Laboratory data

Measurements on CdSe yield a spin-orbit splitting of the valence band of 0.41 eV.

Measurements on AlAs (F-43m, zincblende, 300 K) yield a spin-orbit splitting of the valence band of 0.3 eV.